Values from experiment

SrFe3Cr9O19 (4f2 site, relative to Rh, paramagnetic, for Fe, 295 K) by measurement -> isomer shift 0.13 mm/s
Fe(NO3)2(NH3)6 (relative to iron metal, for Fe, 100 K) by measurement -> isomer shift 1.18 mm/s
ErFe4B4 (R1+eFe4B4 tetragonal (eta phase), relative to iron at room temperature; approximate formula, slight rare-earth excess, for Fe, 300 K) by measurement -> isomer shift 0.024 mm/s
ZrFe(CN)6 (relative to metallic iron, for Fe, 80 K) by measurement -> isomer shift -0.081 mm/s
BaFeSi4O10 (gillespite, relative to Fe metal at 300 K, for Fe) by measurement -> isomer shift 0.75 mm/s
Fe0.99Au0.01 (relative to pure Au metal, for Au, 11 K) by measurement -> isomer shift 5.8 mm/s
SrTiO3 (dilute Fe3+ impurity, as-doped crystal, vs sodium nitroprusside, for Fe) by measurement -> isomer shift 0.72 mm/s
GdMnSi (dilute 119Sn impurity in host; relative to room-temperature CaSnO3 source, for Sn, 5 K) by measurement -> isomer shift 1.97 mm/s
UO2 (relative to NpAl2; 237Np in UO2 host, for Np) by measurement -> isomer shift -5.17 mm/s
Mg2Sn (119Sn, relative to SnO2, for Sn) by measurement -> isomer shift 1.86 mm/s
FeOOH (for Fe, 298 K) by measurement -> isomer shift 0.36 mm/s
Fe5C2 (powder, χ-carbide, site II, relative to alpha-Fe, in used catalyst, for Fe, 77 K) by measurement -> isomer shift 0.44 mm/s
AlFeF5(H2O)2 (Fe2+ site, relative to metallic iron at RT, for Fe, 293 K) by measurement -> isomer shift 1.35 mm/s
Cs2Np(NO3)6 (237Np, against NpAl2, for Np, 4.2 K) by measurement -> isomer shift -4 mm/s
IF5 (129I, relative to ZnTe, for I, 90 K) by measurement -> isomer shift 3 mm/s
Fe (Im-3m, α, relative to 57Co/Pd source, for Fe) by measurement -> isomer shift -0.185 mm/s
Pd3Sn (119Sn, against BaSnO3 at 77 K, for Sn) by measurement -> isomer shift 1.571 mm/s
CaFe3Si2O8(OH) (ilvaite, relative to Fe; Fe3+, area fraction 0.38, for Fe, 298 K) by measurement -> isomer shift 0.48 mm/s
InSb (relative to Ba121mSnO3 source at 4 K, for Sb, 4 K) by measurement -> isomer shift -8.7 mm/s
RhTe2 (against ZnTe source, for Te, 77 K) by measurement -> isomer shift 0 mm/s
Zn2TiO4 (inverse spinel, centre shift including second-order Doppler shift, relative to wurtzite ZnO, site 2 of 4, for Zn) by measurement -> isomer shift -0.0111 mm/s
FeS2 (Pa-3, powder, pyrite, relative to alpha-Fe, for Fe, 298 K) by measurement -> isomer shift 0.304 mm/s
Eu2O3 (monoclinic, relative to EuF3/SmF3, for Eu) by measurement -> isomer shift 1.09 mm/s
IrF6 (relative to Ir metal, for Ir, 4.2 K) by measurement -> isomer shift 1.45 mm/s